Reported measurements

[experimental] Au (polycrystal, high-angle boundaries, approximate): grain-boundary energy = 0.36 J/m²
[experimental] Ag (strongly disoriented (high-angle) boundaries, 1023 K): grain-boundary energy = 0.46 J/m²
[experimental] Cu (polycrystal, average grain boundary, lead-saturated copper, 1173 K): grain-boundary energy = 0.64 J/m²
[experimental] Fe (low-angle boundary, misorientation 5.32 deg): grain-boundary energy = 0.587 J/m²
[experimental] Nb: grain-boundary energy = 0.756 J/m²
[experimental] Ni (1333 K): grain-boundary energy = 0.866 J/m²
[experimental] TiO2 (polycrystal, excess enthalpy, nanocrystalline, 34 nm grains): grain-boundary energy = 1.28 J/m²
[experimental] Cu (1123 K): grain-boundary energy = 0.63 J/m²
[experimental] Fe (high-angle boundary): grain-boundary energy = 0.78 J/m²
[experimental] Ni (polycrystal, large-angle boundaries, free energy): grain-boundary energy = 0.69 J/m²
[experimental] Fe (bcc): grain-boundary energy = 0.8 J/m²
[experimental] Au (high-angle boundary): grain-boundary energy = 0.36 J/m²
[experimental] Sn (polycrystal, high-angle, 486 K): grain-boundary energy = 0.16 J/m²
[experimental] Fe (Im-3m, δ, random high-angle boundary, 1723 K): grain-boundary energy = 0.468 J/m²
[experimental] Fe (Fm-3m, γ, high-angle boundary): grain-boundary energy = 0.85 J/m²
[experimental] Al2O3 (general boundaries, typical value): grain-boundary energy = 0.4 J/m²
[experimental] Cu0.4Au0.6 (high-angle boundary, 1123 K): grain-boundary energy = 0.31 J/m²
[experimental] MgO(Al2O3)1.21 (spinel, average interface enthalpy): grain-boundary energy = 0.32 J/m²
[experimental] Al2O3 (general boundaries, approximate value): grain-boundary energy = 0.4 J/m²
[experimental] Cu (coherent twin boundary): grain-boundary energy = 0.019 J/m²
[experimental] Ag (directly observed, 1173 K): grain-boundary energy = 0.4 J/m²
[experimental] Pt (polycrystal, nonspecial (random) boundaries): grain-boundary energy = 1 J/m²
[experimental] Cu (twin boundary): grain-boundary energy = 0.025 J/m²